By experiment, one obtains for Al2SiO5 (andalusite, 298 K) a heat capacity of 123 J/(mol K).

By experiment, one obtains for MgCr2O4 (Fd-3m, spinel, 298 K) a heat capacity of 127 J/(mol K).

Measurements on CuO (298.15 K) yield a heat capacity of 42 J/(mol K).

Measurements on Zn (P63/mmc, hcp) yield a heat capacity of 25 J/(mol K).

By experiment, one obtains for Bi2Se3 (298.15 K) a heat capacity of 133 J/(mol K).

Measurements on SnO2 (cassiterite) yield a heat capacity of 53 J/(mol K).

By experiment, one obtains for NiFe2O4 (298 K) a heat capacity of 146 J/(mol K).

Measurements on S (mean over range, 273 to 373 K) yield a heat capacity of 22 J/(mol K).

Measurements on Sn (mean over 0-100 C, 273 to 373 K) yield a heat capacity of 28 J/(mol K).

Measurements on Pd (293 K) yield a heat capacity of 26 J/(mol K).

Measurements on LiAlSiO4 (β-eucryptite, 298 K) yield a heat capacity of 113 J/(mol K).

By experiment, one obtains for Co a heat capacity of 26 J/(mol K).